Measured properties

Na (298 K) by measurement -> cohesive energy 107.32 kJ/mol
Ti (sublimation enthalpy at 298 K, 298 K) by measurement -> cohesive energy 473.4 kJ/mol
Pd (heat of sublimation, 298 K) by measurement -> cohesive energy 377 kJ/mol
Fe3O4 (298 K) by measurement -> cohesive energy 3364 kJ/mol
Ho (enthalpy of atomization) by measurement -> cohesive energy 303 kJ/mol
CsI by measurement -> cohesive energy 534 kJ/mol
Yb (enthalpy of atomisation at 298.15 K, 298.15 K) by measurement -> cohesive energy 152.3 kJ/mol
C (heat of atomization from standard state) by measurement -> cohesive energy 717 kJ/mol
Bi (atomisation energy) by measurement -> cohesive energy 207 kJ/mol
Y (enthalpy of atomization at 298.15 K, 298.15 K) by measurement -> cohesive energy 421.3 kJ/mol
Ir (standard enthalpy of atomization) by measurement -> cohesive energy 669 kJ/mol
Sr (sublimation energy at 25 C, 298 K) by measurement -> cohesive energy 164 kJ/mol